Laboratory data

## Se (hexagonal)
Experimental results
band gap: 2.0 eV

## Te (direct, 300 K)
Experimental results
band gap: 0.33 eV

## TlSbS2 (thermal gap, conductivity vs temperature)
Experimental results
band gap: 1.42 eV

## CdGeAs2 (I-42d, chalcopyrite, 298 K)
Experimental results
band gap: 0.57 eV